Measured properties

Nd2S3 (β, 300 K) by measurement -> thermal conductivity 1.3 W/(m K)
La0.9Pb0.1CoO3 (575 K) by measurement -> thermal conductivity 0.8 W/(m K)